| composition | diffusion prefactor D0 [cm²/s], experimental |
|---|---|
| PbS (for Ni) | 17.8 |
| Si (interstitial Cr, for Cr, 1173 to 1523 K) | 0.01 |
| RbC24 (stage-2 graphite intercalation compound, for Rb) | 0.00025 |
| Ge (for Cu, 850 to 1200 K) | 5.5 |
| Al0.9985Si0.0015 (polycrystal, for Zn, 673 to 837 K) | 0.32 |
| Cu (for Ni, 973 to 1348 K) | 3 |
| Nb (Im-3m, bcc, dilute limit, for D) | 0.00052 |
| Mn0.02Zr0.98 (polycrystal, for Zr, 1173 to 1473 K) | 0.000336 |
| In (for Ag, in the basal plane, 298 to 413 K) | 0.52 |
| Ag (for Pb) | 0.22 |
| Fe (γ, for Sn, 1197 to 1653 K) | 0.85 |
| Ti (polycrystal, β, higher-energy term of two, for Cr, 1223 to 1873 K) | 4.9 |
| CdTe (effective diffusion coefficient, for Ge) | 0.00164 |
| Fe (Fm-3m, γ, best fit to data from several sources, for N) | 0.91 |
| Ge (for Ge) | 13.6 |
| Co0.406Mn0.2045Ni0.389 (polycrystal, for Co, 1293 to 1433 K) | 0.22 |
| Cr0.615Fe0.385 (for Fe, 1323 to 1423 K) | 200 |
| Pd (dilute hydrogen isotope in solid Pd, for D, 293 to 373 K) | 0.0025 |
| Al (Fm-3m, fcc, for Cu) | 0.65 |
| ZnO (P63mc, wurtzite, for Zn, along c) | 8.2e-06 |
| CeO2 (Fm-3m, ceramic, fluorite, bulk Ce-Gd cation interdiffusion, Gd2O3 film/CeO2 couple, for Gd, 1259 to 1448 K) | 9.09e-11 |
| CoSi2 (for Co) | 0.21 |
| Si (for B) | 0.76 |
| W (for Th) | 1 |
| Fe0.9872Mn0.0128 (polycrystal, fcc, for Ni) | 0.364 |
| Ni0.762Al0.238 (Pm-3m, L1_2 (Cu3Au type), for Ni, 1193 to 1553 K) | 4.41 |
| Co (for Co, 1373 to 1673 K) | 0.5 |
| Si (interstitial mechanism, for Li) | 0.0023 |
| Ti (polycrystal, β, first of two listed Arrhenius terms, for Nb, 1273 to 1873 K) | 0.005 |
| GaAs (for Sn, 1333 to 1473 K) | 0.0006 |
| Ni (for Cr, 1373 to 1541 K) | 1.1 |
| Fe0.999993Pb0.000007 (for Fe, 1023 to 1163 K) | 145 |